compound, source, static permittivity
Ge (intrinsic), experimental, 16
"LiTaO3 (constant stress (free), along c)", experimental, 45
"Ba4Gd9Ti18O54 (ceramic, at 1 GHz)", experimental, 69
"BeO (ceramic, at 8.5 GHz, 533 K)", experimental, 6.8
"BeO (ceramic, at 9368 MHz, 99.25% BeO, about 95% dense, 673 K)", experimental, 6.9
"BaTiO3 (perovskite, along c)", experimental, 135
"S (sublimed sulfur, at 1 MHz, 298 K)", experimental, 3.7
"Ca4.18Co0.82Nb2TiO12 (ceramic, at microwave frequency)", experimental, 37
TiO2 (approximate), experimental, 80
ZnO (in the basal plane), experimental, 7.6
"NaAlSi2O6(H2O) (powder, analcime, 60 Hz, 250 mesh powder in liquid)", experimental, 6.4
"Ta2O5 (film, sol-gel film annealed at 700 C, some voids, thin SiO2 interlayer possible)", experimental, 23
Se, experimental, 11
"Ge (Fd-3m, diamond, 300 K)", experimental, 16
"BaTiO3 (ceramic, hot pressed, about 1 um grain size, maximum versus grain size)", experimental, 5500
"Bi4(SiO4)3 (eulytite structure, 298 K)", experimental, 14
"NdAlO3 (perovskite, at microwave frequency)", experimental, 22
"Si (at THz frequencies, losses neglected)", experimental, 12
"BaZr0.05Zn0.32Ta0.63O3 (ceramic, at microwave frequencies)", experimental, 30
"BaTiO3 (tetragonal, point group 4mm, along c, 303 K)", experimental, 106
"PbMg0.2233Nb0.4467Ti0.33O3 (poled, clamped (constant strain), perpendicular to poling axis, in the basal plane)", experimental, 1430
"Ba3.9La9.4Ti18O54 (ceramic, at microwave frequency, hot-pressed)", experimental, 102
"Mg2SiO4 (forsterite, at 1 MHz, along c, 293 K)", experimental, 7.1
BaTiO3 (along a), experimental, 3700
"Al2O3 (R-3c, sapphire, at 1 THz, along c)", experimental, 12
"CdSe (hexagonal, point group 6mm, unclamped, along c)", experimental, 11
"CaTiO3 (ceramic, perovskite, at 10 kHz, sintered combustion-synthesised powder, 298 K)", experimental, 152
CaAl0.5Nb0.5O3 (perovskite), experimental, 23
"HfO2 (film, monoclinic, gate insulator film in Pt/HfO2/n-GaN MOS capacitor)", experimental, 18
"Y2BaCu0.8Mg0.2O5 (ceramic, microwave frequency, cold isostatically pressed)", experimental, 9.8
"BaTiO3 (at 3 GHz, depends on field strength)", experimental, 600
"LiNbO3 (along c, 300 K)", experimental, 28